Reported measurements

Pb (conductivity, cold pressed, 195 K) by measurement -> resistivity 14.1 μΩ cm
Ca (373 K) by measurement -> resistivity 4.75 μΩ cm
VB2 (293 K) by measurement -> resistivity 22.7 μΩ cm
Co (hexagonal, along c, 298 K) by measurement -> resistivity 10.3 μΩ cm
Cu (200 K) by measurement -> resistivity 1.06 μΩ cm
Lu (ideal, residual resistivity subtracted, 273 K) by measurement -> resistivity 49 μΩ cm
Tb (at normal temperature, along a) by measurement -> resistivity 122 μΩ cm
Al (annealed, 298 K) by measurement -> resistivity 2.49 μΩ cm
Na (Im-3m, bcc) by measurement -> resistivity 4.1 μΩ cm
Ag (fcc, 298 K) by measurement -> resistivity 1.617 μΩ cm
Sn (body-centered tetragonal, 293 K) by measurement -> resistivity 11 μΩ cm
Pt0.916W0.084 (Pt-8 wt% W, 293 K) by measurement -> resistivity 66 μΩ cm
Y (298 K) by measurement -> resistivity 67 μΩ cm
Re (polycrystal, 78.2 K) by measurement -> resistivity 2.62 μΩ cm
WSi2 (bulk) by measurement -> resistivity 40 μΩ cm
U (polycrystal, α, 99.86% pure, rolled strip annealed 8 h at 600 °C, 203 K) by measurement -> resistivity 22.5 μΩ cm
Ti2AlC0.5N0.5 (211 MAX phase, 300 K) by measurement -> resistivity 36 μΩ cm
Pa (bct) by measurement -> resistivity 18 μΩ cm
W (Im-3m, bcc, ideal resistivity, impurity part subtracted, 273.15 K) by measurement -> resistivity 4.89 μΩ cm
Pm (polycrystal, 573 K) by measurement -> resistivity 89 μΩ cm
W (300 K) by measurement -> resistivity 5.2 μΩ cm
Pb (polycrystal, 273.2 K) by measurement -> resistivity 19.2 μΩ cm
Pt0.677Rh0.241Ru0.082 by measurement -> resistivity 31 μΩ cm
Zr (Im-3m, β (bcc), 1427 K) by measurement -> resistivity 124.7 μΩ cm